Reported measurements

formula & method & extinction coefficient \\
\hline
TiN0.2C0.8 (at 650 nm) & experiment & 2.25 \\
VO2 (film, at 1000 nm, metallic state, at transition, 341 K) & experiment & 1.72 \\
Cu0.48Ni0.52 (at 589.3 nm, composition converted from 50 vol% Ni) & experiment & 3.61 \\
Be (at 688.8 nm, 298 K) & experiment & 3.23 \\
Ag (film, at 400 nm, thick annealed film) & experiment & 1.93 \\
Mo (film, about 630 nm implied by the tabulated k and absorptivity) & experiment & 3.84 \\
Ni (at 620 nm) & experiment & 3.61 \\
Ge2Sb2Te5 (amorphous, film, at 650 nm) & experiment & 2.1 \\
Ge (at 71430 nm) & experiment & 0.00102 \\
Ge (at 17540 nm) & experiment & 0.000209 \\
W (at 632.8 nm) & experiment & 2.63 \\
Al (film, at 590.4 nm, evaporated in ultrahigh vacuum, unoxidized, composite data, 298 K) & experiment & 7.15 \\
Pb (at 1064 nm) & experiment & 6.5 \\
Ti (at 484 nm, 298 K) & experiment & 2.47 \\
Si (at 520 nm, phase in Al alloys) & experiment & 0.04 \\
Si (at 413.3 nm) & experiment & 0.269 \\
InSb (at 10000 nm) & experiment & 0.002 \\
InAs (at 413.3 nm) & experiment & 2.034 \\
Li (at 551 nm) & experiment & 2.48 \\
Mn (at 495.9 nm) & experiment & 3.14 \\
Zn (at 630 nm, bulk metal) & experiment & 5.52 \\
SiO (amorphous, film, at 563.6 nm) & experiment & 0.02153 \\
Cr (at 476.8 nm) & experiment & 4.36 \\
Al (at 1000 nm, 298 K) & experiment & 9.264 \\